Reported measurements

Experiments find that TmNiAl2 (MgCuAl2 type) has a unit cell of a = 4.064 Å, b = 10.03 Å, c = 6.9 Å.